- GaAs (F-43m, zincblende, donor, As site, 1s ground state, for Se): defect level below the conduction band (lab-measured) 5.79 meV
- Si (donor, 1s(A1) ground state, for P): defect level below the conduction band (lab-measured) 45.3 meV